Measured properties

compound & method & density [g/cm³] \\
\hline
Li2MgSnSe4 (orthorhombic, calculated from X-ray cell) & experiment & 3.867 \\
Sb (R-3m, arsenic, X-ray density, 299 K) & experiment & 6.685 \\
Rb (Im-3m, bcc, 77 K) & experiment & 1.607 \\
Ti (300 K) & experiment & 4.52 \\
PrH3 (fcc) & experiment & 5.56 \\
CaSO4(H2O)2 (gypsum, specific gravity) & experiment & 2.32 \\
C (graphite, full (theoretical) density) & experiment & 2.26 \\
SrSO4 (celestine, specific gravity of mineral) & experiment & 3.9 \\
Ni0.588Fe0.412 & experiment & 8.35 \\
Cu2Mn0.4Fe0.6SnS4 (polycrystal, tetragonal, calculated from X-ray cell) & experiment & 4.422 \\
CsI (Pm-3m, CsCl structure, 295 K) & experiment & 4.52 \\
Th (cubic, 298 K) & experiment & 11.7 \\
Mg3(AsO4)2(H2O)8 (hörnesite, monoclinic) & experiment & 2.609 \\
Be (298 K) & experiment & 1.83 \\
Gd3Ga5O12 (garnet, Nd-doped) & experiment & 7.1 \\
Mn (β) & experiment & 7.29 \\
HNaBeSi3O8 (Pnma, epididymite, X-ray density) & experiment & 2.55 \\
Mg4Al18Si7.5O44(OH)4 (staurolite) & experiment & 3.535 \\
BaSiO3 (rhombic) & experiment & 4.4 \\
Na9(SO4)4(IO3) (hectorfloresite, measured specific gravity) & experiment & 2.8 \\
NaOCN & experiment & 1.94 \\
Ba2TiSi2O8 (P4bm, fresnoite) & experiment & 4.43 \\
Cu6As (algodonite, specific gravity) & experiment & 8.38 \\
Rb (bcc, 293 K) & experiment & 1.53 \\
YBa2Cu3O6.91 & experiment & 6.381 \\
GaCl3NH3 (powder, 298 K) & experiment & 2.189 \\
Fe0.942Si0.058 (nominal 3% Si by weight, grain-oriented) & experiment & 7.67 \\
NaAl11O17 (P63/mmc, β-alumina) & experiment & 3.24 \\
NaAlZr(PO4)2(OH)2(H2O) (wycheproofite, triclinic) & experiment & 2.83 \\
CaCO3 (calcite) & experiment & 2.715 \\
PbSe & experiment & 8.3 \\
K (Im-3m, bcc, 291 K) & experiment & 0.856 \\